Measured properties

As measured, La2LiGe6 (La2AlGe6 type) is found to have a monoclinic angle β of 100.96 °.

K0.8Na0.2AlSi3O8 (powder, high-temperature monoclinic alkali feldspar, synthetic) was studied experimentally, and its monoclinic angle β equals 115.94 °.

Pb4FeSb6S14 (jamesonite, monoclinic, short axis is c) was studied experimentally, and its monoclinic angle β equals 91.68 °.

As measured, IrSb2 (arsenopyrite, 298 K) is found to have a monoclinic angle β of 115.5 °.

Pb(UO2)(TeO3)2 (moctezumite) was studied experimentally, and its monoclinic angle β equals 93.62 °.

Cs2NaFe(CN)6 was studied experimentally, and its monoclinic angle β equals 89.994 °.

KCu2(CN)3(H2O) was studied experimentally, and its monoclinic angle β equals 97.4 °.

As measured, TiS3 (monoclinic) is found to have a monoclinic angle β of 97.5 °.

As measured, Be(OH)2 (clinobehoite) is found to have a monoclinic angle β of 98.9 °.

As measured, Na8B18Se18 (298 K) is found to have a monoclinic angle β of 117.82 °.

W20O58 (β-tungsten oxide (WO2.9), monoclinic) was studied experimentally, and its monoclinic angle β equals 94.72 °.

Ag4SnGe2S7 (monoclinic, 153 K) was studied experimentally, and its monoclinic angle β equals 91.213 °.

(NH4)3PO4(H2O)3 (monoclinic) was studied experimentally, and its monoclinic angle β equals 94.13 °.

As measured, KCu(CN)2 (monoclinic) is found to have a monoclinic angle β of 102.2 °.

Tl4GeS4 (monoclinic) was studied experimentally, and its monoclinic angle β equals 111 °.

Cu(SeO2OH)2 was studied experimentally, and its monoclinic angle β equals 93.28 °.